Values from experiment

Task: give the experimental result for ZrSi2 (orthorhombic).
Answer: unit cell a = 3.721 Å

Task: give the experimental result for CuFe2S3 (cubanite).
Answer: unit cell a = 6.46 Å, b = 11.12 Å, c = 6.23 Å

Task: give the experimental result for VOBr (bulk).
Answer: unit cell a = 3.775 Å, b = 3.38 Å, c = 8.425 Å

Task: give the experimental result for FeBe5 (related to Cu2Mg type (C15)).
Answer: unit cell a = 5.88 Å

Task: give the experimental result for SrFe0.925S0.075O3 (Pm-3m, powder, cubic perovskite, oxygen-deficient (3-delta, delta not given), prepared in air, some carbonate present).
Answer: unit cell a = 3.877 Å

Q: What unit cell has been measured for MnTl2GeTe4 (tetragonal)?
A: a = 8.399 Å, c = 6.963 Å.

Task: give the experimental result for I (A14 type).
Answer: unit cell a = 4.79 Å, b = 7.25 Å, c = 9.77 Å

Q: What unit cell has been measured for Ar (fcc)?
A: a = 5.3 Å.